By experiment, one obtains for Bi2.14Sr1.77Ca0.92Cu2O8 (along b, 250 K) a resistivity of 410 μΩ cm. By experiment, one obtains for Cu (polycrystal, electrodeposited from cyanide bath, no addition agents) a resistivity of 1.75 μΩ cm. By experiment, one obtains for Fe (800 K) a resistivity of 57.1 μΩ cm. Measurements on Co0.487Fe0.513 (50% Co by weight) yield a resistivity of 7 μΩ cm. Measurements on Ni (fcc) yield a resistivity of 6.1 μΩ cm. By experiment, one obtains for Al0.989Mg0.011 (alloy, composition converted from wt%, 400 K) a resistivity of 4.39 μΩ cm. By experiment, one obtains for Mo (1798 K) a resistivity of 47.2 μΩ cm. By experiment, one obtains for Yb (273 K) a resistivity of 30 μΩ cm. Measurements on GdB4 (300 K) yield a resistivity of 31.1 μΩ cm. By experiment, one obtains for Mo2C (hexagonal) a resistivity of 97.5 μΩ cm. Measurements on VN0.96 (300 K) yield a resistivity of 60 μΩ cm. Measurements on Zn (along a, 293 K) yield a resistivity of 5.89 μΩ cm. By experiment, one obtains for Pu (Fddd, γ, 505 K) a resistivity of 107.8 μΩ cm. By experiment, one obtains for Rb (ideal pure strain-free limit, residual resistivity subtracted, 273 K) a resistivity of 11.62 μΩ cm. By experiment, one obtains for Cd (electrical conductivity, 293 K) a resistivity of 7.69 μΩ cm. By experiment, one obtains for Cr (293 K) a resistivity of 13.03 μΩ cm.